Experimental results

[measured] NbCl2.33: formation enthalpy = -475 kJ/mol
[measured] YIr (298 K): formation enthalpy = -132 kJ/mol
[measured] CrS (298 K): formation enthalpy = -156 kJ/mol
[measured] TlBrO3 (298 K): formation enthalpy = -136 kJ/mol
[measured] NiFe2O4: formation enthalpy = -1080 kJ/mol
[measured] PbCl2 (Pnma, C23, 298 K): formation enthalpy = -359 kJ/mol
[measured] Na2CO3 (298 K): formation enthalpy = -1140 kJ/mol
[measured] Hg2SO4 (298 K): formation enthalpy = -743 kJ/mol
[measured] Sn (grey, 298 K): formation enthalpy = -2.1 kJ/mol
[measured] CoSb (hexagonal, 298 K): formation enthalpy = -42 kJ/mol
[measured] CuFe2O4 (α, 298 K): formation enthalpy = -968 kJ/mol
[measured] Mg2Al3(AlSi5O18)(H2O) (hydrous cordierite, 298.15 K): formation enthalpy = -9440 kJ/mol